Laboratory data

- FeOCl (Pmmn, FeOCl type, orthorhombic at room temperature, below 82 K, incommensurate modulation in an intermediate temperature range): magnetic order (measured) antiferromagnetic
- FeNiCrO4 (inverse spinel): magnetic order (measured) ferrimagnetic